Table 3. Band gap of some solids
Material	Eg (eV)
CuTlTe2	0.9
TlMg	0
thallous sulfide (Tl2S)	1.2
thallous bromide	2.68